Laboratory data

[lab-measured] Ge (acceptor complex, ionization energy, A2 line set of split ground state, for Be-H complex): defect level above the valence band = 11 meV
[lab-measured] ZnO (film, wurtzite, acceptor, from donor-acceptor pair line assuming 40 meV donor, for N): defect level above the valence band = 135 meV
[lab-measured] GaSb (acceptor, for native acceptor): defect level above the valence band = 34 meV
[lab-measured] GaN (film, shallow acceptor, for Mg): defect level above the valence band = 245 meV
[lab-measured] GaN (film, acceptor, Mg-related, thermal activation energy, for Mg): defect level above the valence band = 130 meV
[lab-measured] CuGaSe2 (acceptor, Se-annealed crystal, for Se interstitial): defect level above the valence band = 95 meV
[lab-measured] Ge (acceptor, neutral, ground state, for Ga): defect level above the valence band = 11 meV
[lab-measured] Si (acceptor, Si site, for B): defect level above the valence band = 45 meV
[lab-measured] ZnO (film, acceptor, compensation ratio 0.8, N about 2e20 cm-3, for N): defect level above the valence band = 100 meV
[lab-measured] GaAs (boron on arsenic site, for B): defect level above the valence band = 203 meV
[lab-measured] GaN (acceptor, activation energy, for Mg): defect level above the valence band = 170 meV
[lab-measured] ZnSe (acceptor, approximate, for N): defect level above the valence band = 90 meV